formula	heat capacity (experimental) [J/(mol K)]
Al(OH)3 (hydrargillite)	93.08
SrSO4 (celestite)	100
Ag (Fm-3m, fcc, 293 K)	25.3
MnTiO3 (298 K)	99.8
AgMg (mean over 17-100 C, 290 to 373 K)	48.8
Li (β, 298 K)	24.85
HgCl2 (286 to 371 K)	78.3
BN (P63/mmc, hexagonal)	20